By experiment, one obtains for C (diamond, 298 K) a thermal conductivity of 25 W/(cm K).

Measurements on Na (293 K) yield a thermal conductivity of 1.3 W/(cm K).

By experiment, one obtains for C (Fd-3m, diamond, synthetic type IIA, 99% C13 in feed methane, 298 K) a thermal conductivity of 21.8 W/(cm K).

Measurements on C (Fd-3m, diamond, type IIb, 70 K) yield a thermal conductivity of 69.1 W/(cm K).

By experiment, one obtains for TiSi2 (polycrystal, 573 K) a thermal conductivity of 0.405 W/(cm K).

By experiment, one obtains for C (Fd-3m, diamond, Type IIa, electrically insulating, 300 K) a thermal conductivity of 20 W/(cm K).

By experiment, one obtains for Al2O3 (R-3c, corundum, along a, 424.3 K) a thermal conductivity of 0.219 W/(cm K).

Measurements on CaO (ceramic, 91% dense (8.75% porosity), 1273.2 K) yield a thermal conductivity of 0.0711 W/(cm K).

By experiment, one obtains for GaN (P63mc, wurtzite, 300 K) a thermal conductivity of 2.2 W/(cm K).

By experiment, one obtains for MgSnO3 (bulk density 5.18 g/cm3, water absorption 0.26%, 321.7 K) a thermal conductivity of 0.0808 W/(cm K).

Measurements on Cu (purity at least 99.9%, 10 K) yield a thermal conductivity of 196 W/(cm K).

By experiment, one obtains for MgO (1000 K) a thermal conductivity of 0.1 W/(cm K).

Measurements on U0.8Pu0.2O2 (Fm-3m, CaF2 type, 1270 K) yield a thermal conductivity of 0.027 W/(cm K).

By experiment, one obtains for S (polycrystal, rhombic (α), 273.2 K) a thermal conductivity of 0.00287 W/(cm K).

Measurements on Ag0.798Pd0.202 (polycrystal, annealed) yield a thermal conductivity of 0.92 W/(cm K).

Measurements on C (Fd-3m, diamond, CVD grown) yield a thermal conductivity of 24 W/(cm K).